compound & method & melting point [°C] \\
\hline
Cu2CdSiSe4 (incongruent) & experiment & 921 \\
Ar (solid) & experiment & -189 \\
Na2SO4 & experiment & 897 \\
KNiF3 & experiment & 1130 \\
OsO4 (white) & experiment & 42 \\
Mo (Im-3m, bcc) & experiment & 2619 \\
VSi2 (congruent) & experiment & 1677 \\
ZrC0.97 & experiment & 3420 \\
Pb4FeSb6S14 (jamesonite, incongruent) & experiment & 609 \\
Pt & experiment & 1765 \\
Y2Ge2O7 & experiment & 1800 \\
Li2BeF4 & experiment & 458 \\
Kr (solid) & experiment & -158 \\
ZnSiAs2 (I-42d, chalcopyrite) & experiment & 1096 \\
P (black, orthorhombic, approximate) & experiment & 610 \\
PSF2Br & experiment & -137 \\